Experimental results

composition, source, vacancy formation energy [kJ/mol]
"Cu (approximate value, for Cu)", measured, 110
"Cu2O (enthalpy, neutral vacancy, in equilibrium with O2 gas, for Cu, 1223 to 1373 K)", measured, 50.2